According to lab measurements, La(ClO4)3(H2O)6 (Fm-3m) has a unit cell of a = 12.173 Å. In the laboratory, (NH4)3FeF6 (J2_1 or related type) shows a unit cell of a = 9.12 Å. In the laboratory, TlBr (Pm-3m, CsCl type) shows a unit cell of a = 3.94 Å. In the laboratory, Ag3Sn (D0_a) shows a unit cell of a = 5.968 Å, b = 4.78 Å, c = 5.184 Å. In the laboratory, Co0.6Zn0.4Fe2O4 shows a unit cell of a = 8.395 Å. According to lab measurements, Nb3Sn (Pm-3n, film, A15, before irradiation) has a unit cell of a = 5.295 Å. In the laboratory, Li2SiO3 (orthorhombic) shows a unit cell of a = 5.43 Å, b = 9.41 Å, c = 4.66 Å. In the laboratory, Ti2Cd (I4/mmm, MoSi2 type) shows a unit cell of a = 2.865 Å, c = 13.42 Å.